LiFePO4 (olivine) was studied experimentally, and its unit cell equals a = 10.318 Å, b = 6.004 Å, c = 4.694 Å.